Experimental results

Measurements on Al6Si2O13 (mullite, incongruent, approximate) yield a melting point of 1830 °C.

Measurements on SrBr2(H2O)6 yield a melting point of 88 °C.

Measurements on PbSnS3 (orthorhombic, incongruent) yield a melting point of 740 °C.

Measurements on Fe2P (congruent) yield a melting point of 1360 °C.

By experiment, one obtains for CaMgSiO4 (monticellite, incongruent) a melting point of 1490 °C.

By experiment, one obtains for ZnSe (cubic) a melting point of 1530 °C.

Measurements on Al2O3 (rounded to nearest 100 °C) yield a melting point of 2100 °C.

By experiment, one obtains for Ag2CdSnS4 (high-temperature modification, incongruent) a melting point of 795 °C.

Measurements on TlFeCl4 yield a melting point of 283 °C.

By experiment, one obtains for ZnAl2O4 (Fd-3m, spinel, congruent) a melting point of 1920 °C.

By experiment, one obtains for SnBr2 a melting point of 232 °C.

By experiment, one obtains for CaBr2 a melting point of 743 °C.

Measurements on In10Pb5.5Fe1.5S22 (monoclinic, congruent) yield a melting point of 825 °C.

Measurements on VN yield a melting point of 2050 °C.

Measurements on TcOF4 yield a melting point of 133 °C.

Measurements on TeCl2 (amorphous) yield a melting point of 208 °C.